Values from experiment

Ti3Al (P63/mmc, D0_19, for Ti) was studied experimentally, and its diffusion prefactor D0 equals 0.224 cm²/s.
Fe (Fm-3m, γ, fcc, for V) was studied experimentally, and its diffusion prefactor D0 equals 4 cm²/s.
Ti (polycrystal, β, second (low-Q) term of two-exponential fit, for P, 1218 to 1873 K) was studied experimentally, and its diffusion prefactor D0 equals 0.000362 cm²/s.
Fe (Fm-3m, γ, for Fe, 1304 to 1593 K) was studied experimentally, and its diffusion prefactor D0 equals 1.05 cm²/s.
ZnSe (F-43m, zinc blende, undoped, above 760 C, for Zn) was studied experimentally, and its diffusion prefactor D0 equals 9.8 cm²/s.
Si (intrinsic, neutral-vacancy term, for Al) was studied experimentally, and its diffusion prefactor D0 equals 1.39 cm²/s.
As measured, NaAlSi3O8 (self-diffusion, for Na, 873 to 1213 K) is found to have a diffusion prefactor D0 of 0.0005 cm²/s.
Si (interstitial-limited, interstitial-substitutional mechanism, reanalysed data, for Au, 973 to 1573 K) was studied experimentally, and its diffusion prefactor D0 equals 0.0178 cm²/s.
As measured, Fe (Im-3m, polycrystal, α and δ, fit to combined α and δ data, for Mn) is found to have a diffusion prefactor D0 of 0.76 cm²/s.
As measured, Fe (Im-3m, α, for C, 623 to 1123 K) is found to have a diffusion prefactor D0 of 0.0042 cm²/s.
Au (polycrystal, for Sb, 1003 to 1278 K) was studied experimentally, and its diffusion prefactor D0 equals 0.0114 cm²/s.
As measured, InPd (polycrystal, for Pd, 996 to 1327 K) is found to have a diffusion prefactor D0 of 2.3 cm²/s.
As measured, Ti0.9Cr0.1 (for Cr, 1173 to 1473 K) is found to have a diffusion prefactor D0 of 0.02 cm²/s.
Cu (for Au, 1084 to 1341 K) was studied experimentally, and its diffusion prefactor D0 equals 0.897 cm²/s.
SiO2 (amorphous, commercial silica glass, for Na, 846 to 1273 K) was studied experimentally, and its diffusion prefactor D0 equals 0.0344 cm²/s.
Fe (Im-3m, α, bcc, paramagnetic range, for Cr) was studied experimentally, and its diffusion prefactor D0 equals 8.52 cm²/s.